Band gap
- HgS: 2.0 eV
- Ca₂SnS₄: 2.32 eV